Laboratory data

By experiment, one obtains for Ti a Debye temperature of 412 K. By experiment, one obtains for Cs (Im-3m, bcc, from specific heat between θ/2 and θ, calorimetric) a Debye temperature of 45 K. Measurements on CuBr (cubic) yield a Debye temperature of 163 K. By experiment, one obtains for Pd (calorimetric) a Debye temperature of 280 K.